FeS2 (pyrite, white light (3050 K source), relative to pyrite 54.5%, 298 K) was studied experimentally, and its reflectance equals 54 %.
Sn (at 546 nm) was studied experimentally, and its reflectance equals 80 %.